When TiO2 (I41/amd, anatase, nanoribbons, uncertainty 0.4 eV, diffuse reflectance) is measured, the optical gap is 3.3 eV.
When ZnSe (film, 351 nm thick, sputtered at 120 W, ellipsometry) is measured, the optical gap is 2.64 eV.
When CuIn0.2Ga0.8Se2 (film, polycrystalline, slightly Cu-poor, Cu/(In+Ga) 0.8-0.9) is measured, the optical gap is 1.5 eV.
When Hg0.806Cd0.194Te (n-type, effective donors 2.2e16 cm-3, Burstein-Moss shifted at low temperature, infrared transmission, 150 K) is measured, the optical gap is 0.12 eV.
When WO3 (light polarised E parallel to [001], optical absorption, along [001], 300 K) is measured, the optical gap is 2.58 eV.
When In2O3 (onset of interband transitions) is measured, the optical gap is 2.8 eV.
When LiNbO3 (nominally pure, congruent composition (Li-deficient), optical transmission edge) is measured, the optical gap is 3.72 eV.
When C (amorphous, film, sp2-rich a-C, unhydrogenated, 400 W RF power, optical absorption) is measured, the optical gap is 0.98 eV.
When SnS (orthorhombic) is measured, the optical gap is 1.08 eV.
Researchers measured Si0.49C0.51 (amorphous, film, hydrogenated, Tauc plot) and found that its optical gap is 2.44 eV.
Researchers measured CuBaSF (film, direct, undoped) and found that its optical gap is 3.2 eV.
Researchers measured Ba0.85Ca0.15Zr0.1Ti0.9O3 (ceramic, direct, (αhν)^2 plot, UV-visible Tauc plot) and found that its optical gap is 3.14 eV.
Researchers measured CdS (film, direct Tauc plot, transmittance) and found that its optical gap is 2.43 eV.
Researchers measured SnO2 (film, 3.6e+19 carriers per cm³, oxygen-deficient SnOx, undoped, spray-deposited) and found that its optical gap is 4.0 eV.
Researchers measured CdSb (p-type as grown, 300 K) and found that its optical gap is 0.47 eV.
Researchers measured FeNb2O6 (columbite, Fe2+ to Nb5+ charge-transfer transition) and found that its optical gap is 2.08 eV.
Researchers measured P (black phosphorus, trilayer, optical absorption) and found that its optical gap is 0.83 eV.
Researchers measured Cu2S (γ (chalcocite), indirect, converted from CdS, transmission and reflection, along a) and found that its optical gap is 1.13 eV.
When CuInSe2 (film, on ITO glass, optical transmission) is measured, the optical gap is 1.02 eV.
When Cu3BiS3 (direct forbidden Tauc fit, optical absorption) is measured, the optical gap is 1.2 eV.
Researchers measured SnO (amorphous, film, direct allowed Tauc fit, sol-gel spin coated at 1000 rpm, Tauc plot) and found that its optical gap is 2.36 eV.
Researchers measured CdS (film, thermally evaporated on glass) and found that its optical gap is 2.43 eV.
When Zn3N2 (Ia-3, film, anti-bixbyite, direct; sputtered polycrystalline film with about 5 at.% oxygen, Tauc plot) is measured, the optical gap is 1.49 eV.
Researchers measured ZnS (film, cubic, direct; Zn-rich film, substrate at 400 K, Tauc plot, 298 K) and found that its optical gap is 3.43 eV.